Si (derived from measured elastic constants, along [100], 298 K) | measured | Young's modulus 131 GPa
Al2O3 (R-3c, sapphire, filament, along filament axis, 813 K) | measured | Young's modulus 460 GPa
CsNiCl3 (from measured elastic compliances, 1/s11, in the basal plane) | measured | Young's modulus 30.1 GPa
CaF2 (polycrystal, cubic, 293 K) | measured | Young's modulus 108 GPa
Pb(Zn0.3067Nb0.6133Ti0.08)O3 (1/s11 at constant field, perpendicular to poling axis) | measured | Young's modulus 11.5 GPa
Ni (298 K) | measured | Young's modulus 213 GPa
WS2 (monolayer) | measured | Young's modulus 302.4 GPa
Al72Pd19.5Mn8.5 (quasicrystal) | measured | Young's modulus 174 GPa
Bi (rhombohedral) | measured | Young's modulus 32 GPa
Cu (commercial-purity copper) | measured | Young's modulus 117 GPa
KCl (Fm-3m, sylvite, along [100]) | measured | Young's modulus 36.5 GPa
C (amorphous, film, tetrahedral amorphous carbon (ta-C), about 80% sp3, pulsed laser deposited, annealed in argon) | measured | Young's modulus 759 GPa
CaCO3 (in the basal plane) | measured | Young's modulus 88.3 GPa
H2O (ice, length normal to freezing surface, along c, 238 K) | measured | Young's modulus 10.89 GPa
MgAl2O4 (ceramic, spinel, sintered, ca. 5% porosity) | measured | Young's modulus 238 GPa
Cu6Sn5 | measured | Young's modulus 120 GPa
Sn (polycrystal, tetragonal) | measured | Young's modulus 48.47 GPa
Pu (in tension) | measured | Young's modulus 107 GPa
SiC (α, whisker) | measured | Young's modulus 480 GPa
W | measured | Young's modulus 365 GPa
BeO (ceramic, 99.5% pure, density 2.86 g/cm3) | measured | Young's modulus 325 GPa
Li (Im-3m, bcc, 83 K) | measured | Young's modulus 11.47 GPa
Ag | measured | Young's modulus 78 GPa
W (polycrystal, metal wire) | measured | Young's modulus 407 GPa
Al2O3 (polycrystal, α, slurry-spun continuous fiber, >99% alumina) | measured | Young's modulus 390 GPa
Mg2SiO4 (polycrystal, orthorhombic, 293 K) | measured | Young's modulus 201 GPa
Ca5(PO4)3OH (ceramic, hydroxyapatite, sintered) | measured | Young's modulus 110 GPa
Bi2S2.52Se0.29Cl0.19 (polycrystal, 298 K) | measured | Young's modulus 43.9 GPa
Sr (α (fcc)) | measured | Young's modulus 16 GPa
SiO2 (amorphous, vitreous silica) | measured | Young's modulus 71.6 GPa
Ti (commercially pure, unalloyed grades, 294 K) | measured | Young's modulus 107 GPa
Sb (293 K) | measured | Young's modulus 81.4 GPa